Researchers measured CuSbS2 (film, ALD-grown polycrystalline film, annealed at 225 C, p-type) and found that its optical gap is 1.6 eV. Researchers measured Si (amorphous, film, hydrogenated a-Si:H, PECVD at 160 °C) and found that its optical gap is 1.8 eV. Researchers measured V2O5 (fundamental absorption edge, E parallel to a, polarized optical absorption, along a) and found that its optical gap is 2.15 eV. Researchers measured Ca12Al14O33 (C12A7 cage structure, approximate value) and found that its optical gap is 5.0 eV. When Gd2O3 (approximate, optical) is measured, the optical gap is 5.5 eV. When SnO2 (tetragonal, in the basal plane, 298 K) is measured, the optical gap is 3.57 eV. Researchers measured CdTe (film, direct, approximate value, film in glass/FTO/CdS/CdTe/Te stack, Tauc plot) and found that its optical gap is 1.4 eV. When SnO2 (film, 3e+20 carriers per cm³, Sb-doped, CVD film) is measured, the optical gap is 3.8 eV. When SnO2 (film, direct-allowed plot, 373 nm film on quartz, UV-VIS Tauc plot) is measured, the optical gap is 3.56 eV. When GaP (optical absorption edge, 300 K) is measured, the optical gap is 2.24 eV. When Ga0.897Sb0.103N (P63mc, film, wurtzite, direct, sputtered at 400 C, UV-Vis Tauc plot, 298 K) is measured, the optical gap is 2.78 eV. When LaLuO3 (amorphous, film, internal photoemission and photoconductivity) is measured, the optical gap is 5.2 eV. When ZnO (film, undoped, c-axis textured film on glass, spectroscopic ellipsometry) is measured, the optical gap is 3.32 eV. When SiC (P63mc, 6H, exciton energy gap, exciton binding energy not added, 4.2 K) is measured, the optical gap is 3.02 eV. When Si (approximate value, 298 K) is measured, the optical gap is 1.12 eV. When Si (amorphous, film, hydrogenated a-Si:H, p-type boron doped, PECVD) is measured, the optical gap is 1.65 eV. When Cu3N (film, indirect Tauc gap, N-rich film sputtered in N2+Ar at 3.5 Pa, surface oxidised, transmission) is measured, the optical gap is 1.05 eV. Researchers measured SnO2 (film, undoped, nebulized spray pyrolysis, 80 nm grains) and found that its optical gap is 3.51 eV. When CdIn2S4 (powder, microspheres made with thioacetamide) is measured, the optical gap is 2.09 eV. When PdO (Kramers-Kronig analysis, 298 K) is measured, the optical gap is 0.8 eV. When ZnO (film, hexagonal, direct transition, pulsed laser deposited, not annealed (RT), Tauc plot) is measured, the optical gap is 3.0 eV. Researchers measured ZnO (P63mc, film, wurtzite, electrodeposited, polycrystalline, no ZnO suspension added, transmittance and reflectance spectra) and found that its optical gap is 3.39 eV. When ZnO (band edge marked on room-temperature spectra) is measured, the optical gap is 3.35 eV. Researchers measured TiO2 (film, mixed anatase-rutile film, direct-transition plot, pulsed laser deposited at 700 C, UV-vis Tauc plot) and found that its optical gap is 3.18 eV.